Measured properties

| compound | linear thermal expansion coefficient [10⁻⁶/K], experimental |
|---|---|
| SiC (packaging-grade ceramic, 298 K) | 3.7 |
| Li (recommended value, 200 K) | 39 |
| Ca12Al14O33 (293 to 1273 K) | 8 |
| La2Zr2O7 (Fd-3m, pyrochlore, mean value, 293 to 1273 K) | 9.1 |
| CaF2 (Fm-3m) | 19.5 |
| Al6Si2O13 (ceramic, 293 to 1273 K) | 5 |
| MoSi2 (ceramic, 298 to 773 K) | 7.9 |
| Sb (273 to 373 K) | 9.8 |